- KH2PO4 (at 550 nm): Pockels coefficient (experimental) 10.6 pm/V